Laboratory data

compound, source, refractive index
"CaBa(CO3)2 (at 589 nm, alstonite, middle principal value)", experimental, 1.7
"KAl2(PO4)2OH(H2O)2 (at 589 nm, monoclinic, least principal value)", experimental, 1.6
"KCaAl3Si3O12(H2O)5 (at 589 nm, willhendersonite, natural, from Terni, least principal value)", experimental, 1.5
"NH4H2PO4 (at 577.9 nm, tetragonal, in the basal plane, 298 K)", experimental, 1.5
"BeAlSiO4(OH) (at 589 nm, euclase, single listed value)", experimental, 1.7
"CaF2 (Fm-3m, at 486.1 nm, fluorite, 293 K)", experimental, 1.4
"AgCl (at 589 nm, chlorargyrite)", experimental, 2.1
"LiGaO2 (at 2800 nm, least principal value)", experimental, 1.7
"Gd3Sc2Ga3O12 (Ia-3d, at 750 nm, garnet, lightly Cr,Nd-doped)", experimental, 2
"CaB2O2(OH)4 (C2/c, at 589 nm, vimsite, middle principal value)", experimental, 1.6
"PbClF (P4/nmm, at 589 nm, matlockite, least principal value)", experimental, 2
"Mg2Al2(CO3)4(OH)2(H2O)15 (at 589 nm, indigirite, greatest principal value)", experimental, 1.5
"LiCa2Mn2Si5O14(OH) (at 589 nm, lithiomarsturite, greatest principal value)", experimental, 1.7
"LiNbO3 (at 488 nm, 298 K)", experimental, 2.3
"CaMg2Cl6(H2O)12 (at 589 nm, tachhydrite, in the basal plane)", experimental, 1.5
"K2MnF5 (at 620 nm, greatest principal value)", experimental, 1.4